Experimental results

## Ni
Experimental results
density: 8.78 g/cm³

## Sb2S3 (stibnite)
Experimental results
density: 4.7 g/cm³

## Be3Al2Si6O18 (beryl, natural aquamarine, specific gravity)
Experimental results
density: 2.72 g/cm³

## Mg6Cr2(CO3)(OH)16(H2O)4 (P63/mmc, barbertonite, from X-ray cell)
Experimental results
density: 2.11 g/cm³

## AlO(OH) (Cmcm, boehmite)
Experimental results
density: 3 g/cm³

## PbS (298 K)
Experimental results
density: 7.61 g/cm³

## Rh (293 K)
Experimental results
density: 12 g/cm³

## MgF2 (tetragonal)
Experimental results
density: 3.15 g/cm³

## BN (P63/mmc, hexagonal)
Experimental results
density: 2.28 g/cm³

## Fe3P
Experimental results
density: 7.21 g/cm³

## Sn (metallic)
Experimental results
density: 7.28 g/cm³

## ZrTiO4 (Pbcn, orthorhombic, theoretical density from unit cell)
Experimental results
density: 5.15 g/cm³

## LiAlSi2O6(H2O) (bikitaite, X-ray density from cell)
Experimental results
density: 2.29 g/cm³

## Fe (bcc (α), 293 K)
Experimental results
density: 7.87 g/cm³

## CuCl (cubic crystals)
Experimental results
density: 4.14 g/cm³

## HfBr4 (theoretical (X-ray) density)
Experimental results
density: 5.09 g/cm³